Laboratory data

According to lab measurements, Mg3(BO3)2 (Pnnm, at 589 nm, kotoite, greatest principal value) has a refractive index of 1.673.
According to lab measurements, SnO2 (film, at 300 nm, approximate, undoped, hydrolysis-deposited) has a refractive index of 2.2.
According to lab measurements, K2ZrSi3O9(H2O) (P21/c, at 589 nm, kostylevite, middle principal value) has a refractive index of 1.598.
In the laboratory, UO2(NO3)2(H2O)6 (at 589 nm, middle principal value) shows a refractive index of 1.494.
In the laboratory, CaSO4 (at 589 nm, anhydrite, middle principal value) shows a refractive index of 1.575.
According to lab measurements, K (at 472 nm, bulk, measured behind glass) has a refractive index of 0.07.
According to lab measurements, Co(NH3)4(NO2)2NO3 (cis isomer, middle principal value) has a refractive index of 1.68.
In the laboratory, KMgCl3(H2O)6 (Pnna, at 589 nm, carnallite, greatest principal value) shows a refractive index of 1.495.
In the laboratory, SiO2 (amorphous, at 643.8 nm, fused silica, 291 K) shows a refractive index of 1.4568.
In the laboratory, NaCl (infrared, 1-5 um) shows a refractive index of 1.54.
In the laboratory, Ca3SiO5 (at 589 nm, hatrurite, biaxial crystals, middle principal value) shows a refractive index of 1.723.
According to lab measurements, C (at 762.8 nm, diamond) has a refractive index of 2.4024.
According to lab measurements, SrF2 (at 538 nm) has a refractive index of 1.438.
According to lab measurements, CaF2 (at 633 nm) has a refractive index of 1.43.
According to lab measurements, Sn (at 589 nm) has a refractive index of 3.1.
According to lab measurements, Gd2(MoO4)3 (at 457.9 nm, along c) has a refractive index of 1.9342.
In the laboratory, Be3Al2Si6O18 (at 589 nm, beryl, yellow variety, in the basal plane) shows a refractive index of 1.575.
According to lab measurements, K2H2P2O6(H2O)2 (at 589 nm, monoclinic, middle principal value) has a refractive index of 1.5314.
According to lab measurements, NiSO4(H2O)7 (P212121, at 589 nm, morenosite, middle principal value) has a refractive index of 1.49.
According to lab measurements, K6Gd4(SO4)9(H2O)8 (C2/c, at 591 nm, monoclinic, least principal value, 298 K) has a refractive index of 1.547.
In the laboratory, Zn(H2O)(HOAsO3) (at 589 nm, koritnigite, greatest principal value) shows a refractive index of 1.693.
In the laboratory, Ca5(PO4)3F (P63/m, at 589 nm, fluorapatite, in the basal plane) shows a refractive index of 1.6335.
According to lab measurements, ZrO2 (average index) has a refractive index of 2.19.
According to lab measurements, SnO2 (at 589 nm, cassiterite, tetragonal) has a refractive index of 1.996.
In the laboratory, MgSiO3 (at 589 nm, clinoenstatite, least principal value) shows a refractive index of 1.65.
According to lab measurements, LiCaAlF6 (P-31c, lightly Cr-doped, in the basal plane) has a refractive index of 1.39.
According to lab measurements, SiO2 (amorphous, film, at 545.9 nm, thermally grown on silicon) has a refractive index of 1.4613.
In the laboratory, Ca5(SiO4)2CO3 (P21/c, at 589 nm, spurrite, least principal value) shows a refractive index of 1.64.
In the laboratory, CaMgAsO4F (Cc, at 589 nm, tilasite, least principal value) shows a refractive index of 1.64.
In the laboratory, Na4TiNb2Si4O17(Na3PO4)2 (at 589 nm, vuonnemite, middle principal value) shows a refractive index of 1.651.
According to lab measurements, CeF4(H2O) (at 589 nm) has a refractive index of 1.614.
In the laboratory, UO2(OH)Cl(H2O) (at 589 nm, greatest principal value) shows a refractive index of 1.674.